ZrV2 (annealed and quenched from 1200 C) by measurement -> superconducting temperature 9.64 K
Nb0.5Hf0.5 (β (bcc), cold worked 99.8%) by measurement -> superconducting temperature 7.2 K
NbRuSi (oI36) by measurement -> superconducting temperature 2.65 K
Bi2Sr2Ca0.7Y0.3Cu2O8 (ceramic) by measurement -> superconducting temperature 88 K
HgBa2CuO4 (Hg-1201) by measurement -> superconducting temperature 98 K
C (diamond, heavily boron-doped, about 10^21 per cm3) by measurement -> superconducting temperature 4 K
LaMo6Se8 (R-3, Chevrel phase, rhombohedral) by measurement -> superconducting temperature 11.2 K
YbAlB4 (Cmmm, β, orthorhombic ThMoB4 type) by measurement -> superconducting temperature 0.08 K
TlBa2CaCu2O7 (Tl-1212, self-flux grown, nominal oxygen content) by measurement -> superconducting temperature 103 K
Ti0.5Zr0.5 (midpoint of specific heat jump) by measurement -> superconducting temperature 1.6 K
Hf0.14Re0.86 by measurement -> superconducting temperature 5.86 K
Cu40Sn60 (amorphous, metallic glass) by measurement -> superconducting temperature 4.5 K
K3C60 (Fm-3m, fcc, onset) by measurement -> superconducting temperature 17.8 K
Al (Fm-3m, fcc) by measurement -> superconducting temperature 1.18 K
C (film, diamond, onset, heavily boron-doped, 7.3e20 cm-3, polycrystalline thick film) by measurement -> superconducting temperature 10 K
CdCNi3 (Pm-3m, cubic anti-perovskite, approximate) by measurement -> superconducting temperature 3 K
MoN (film, hexagonal, dc-sputtered) by measurement -> superconducting temperature 13.2 K
H0.04Ta0.96 (cubic, bcc) by measurement -> superconducting temperature 3.62 K
Pr2Ba4Cu7O15 (polycrystal, onset; oxygen-deficient (O15-delta), vacuum-reduced 72 h) by measurement -> superconducting temperature 26 K
Nb0.4Mo0.6 (bcc) by measurement -> superconducting temperature 0.05 K
Er(Rh0.85Ru0.15)4B4 (I41/acd, LuRu4B4 type) by measurement -> superconducting temperature 7.9 K
YBa2Cu4O8 (Y-124) by measurement -> superconducting temperature 80 K
Tl2Ba2Ca3Cu4O12 (Tl-2234, oxygen excess of unstated delta) by measurement -> superconducting temperature 114 K
Bi2Sr2Ca2Cu3O10 (Bi-2223, maximum for the series) by measurement -> superconducting temperature 110 K